{"formula": "BeO (P63mc, ceramic, wurtzite)", "source": "lab-measured", "breakdown field [MV/cm]": 0.106}
{"formula": "SiC (P63mc, 6H)", "source": "lab-measured", "breakdown field [MV/cm]": 5}
{"formula": "KI (298 K)", "source": "lab-measured", "breakdown field [MV/cm]": 0.57}
{"formula": "Al2O3 (ceramic, 99.9% purity)", "source": "lab-measured", "breakdown field [MV/cm]": 0.158}
{"formula": "SiO2 (amorphous, fused silica, AC dielectric strength at 100 Hz)", "source": "lab-measured", "breakdown field [MV/cm]": 0.36}
{"formula": "Si3N4 (amorphous, approximate value)", "source": "lab-measured", "breakdown field [MV/cm]": 10}
{"formula": "Si3N4 (amorphous, film, PECVD silicon nitride from SiH4 and NH3, nominal composition SixNy)", "source": "lab-measured", "breakdown field [MV/cm]": 9.5}
{"formula": "KAl2(AlSi3O10)(OH)2 (muscovite, dc, thinner of two samples, 293 K)", "source": "lab-measured", "breakdown field [MV/cm]": 10.1}